- LiNbO3 (for Fe, 1273 K): diffusion coefficient (experimental) 1.8e-11 cm²/s
- Si (reported values widely discrepant, for N, 1429 K): diffusion coefficient (experimental) 3e-07 cm²/s
- Si (effective diffusivity from in-diffusion profile, vacancy-controlled (Frank-Turnbull), for Au, 973 K): diffusion coefficient (experimental) 8.4e-14 cm²/s
- KBr (solute listed as Br2, not self-diffusion, for Br, 873 K): diffusion coefficient (experimental) 0.000264 cm²/s
- Ni0.857Fe2.143O4 (spinel, self-diffusion, in air, for Ni, 1593 K): diffusion coefficient (experimental) 1.9e-10 cm²/s
- Ti0.965V0.035 (β, intrinsic diffusion coefficient, for V, 1523 K): diffusion coefficient (experimental) 1.49e-08 cm²/s
- La0.95Sr0.05MnO3 (perovskite, tracer D*, pO2 1 atm, for O, 1173 K): diffusion coefficient (experimental) 2.44e-13 cm²/s
- Co1.19Fe1.81O4 (self-diffusion, depends on oxygen pressure, for Co, 1403 K): diffusion coefficient (experimental) 1.5e-10 cm²/s
- Fe (Fm-3m, austenite, 1.35 wt% C in austenite, for C, 1273 K): diffusion coefficient (experimental) 7.8e-07 cm²/s
- Nd2NiO4 (K2NiF4 type, tracer D*, oxygen-excess (4+delta), for O, 973 K): diffusion coefficient (experimental) 5e-08 cm²/s
- CeO2 (for O, 1073 K): diffusion coefficient (experimental) 6e-09 cm²/s
- Ge (implanted layer, 300 nm SiO2 mask, for Sb, 873 K): diffusion coefficient (experimental) 1.2e-13 cm²/s
- Ni (polycrystal, apparent, charging current 20 mA/cm2, for H, 298 K): diffusion coefficient (experimental) 3.1e-10 cm²/s
- ZnSe (Se-rich anneal, at 5e18 Ga per cm3, for Ga, 1023 K): diffusion coefficient (experimental) 4e-12 cm²/s
- LiFePO4 (olivine, for Li, along c, 420 K): diffusion coefficient (experimental) 1.6e-09 cm²/s
- MgO (polycrystal, undoped, oxygen fugacity about 1e4 Pa, for Mg, 1623 K): diffusion coefficient (experimental) 3.6e-13 cm²/s
- Si (self-diffusion, 30Si tracer, intrinsic, inert Ar anneal, for Si, 1273 K): diffusion coefficient (experimental) 6.88e-17 cm²/s
- InSb (57Co tracer, depth about 50 um, one of three depth-dependent mechanisms, for Co, 693 K): diffusion coefficient (experimental) 7e-10 cm²/s
- Fe0.996P0.004 (0.23 wt% P alloy, for N, 858 K): diffusion coefficient (experimental) 9e-08 cm²/s
- Si (for Al, 1653 K): diffusion coefficient (experimental) 3.11e-10 cm²/s
- V (for V, 1473 K): diffusion coefficient (experimental) 4.3e-12 cm²/s
- LiMo6S8 (chemical diffusion coefficient, for Li, 300 K): diffusion coefficient (experimental) 1.1e-07 cm²/s
- Sc (polycrystal, β, for Fe, 1790 K): diffusion coefficient (experimental) 4.4e-05 cm²/s
- InP (for Mn, 913 K): diffusion coefficient (experimental) 2.6e-12 cm²/s
- SiO2 (amorphous, film, for P, 1473 K): diffusion coefficient (experimental) 2.5e-15 cm²/s
- ZnO (polycrystal, bulk (lattice) diffusion, for O, 1173 K): diffusion coefficient (experimental) 5.53e-17 cm²/s
- GaAs (during epitaxial growth, for Zn, 898 K): diffusion coefficient (experimental) 7e-17 cm²/s
- WO3 (film, protons, H content near 0, for H): diffusion coefficient (experimental) 8e-10 cm²/s
- AgBr (for I, 673 K): diffusion coefficient (experimental) 7e-10 cm²/s
- Ti (β, for N, 1223 K): diffusion coefficient (experimental) 3.2e-08 cm²/s
- Si (intrinsic, inert Ar anneal, for P, 1273 K): diffusion coefficient (experimental) 1.32e-14 cm²/s
- WO3 (film, Li content, for Li): diffusion coefficient (experimental) 1.6e-12 cm²/s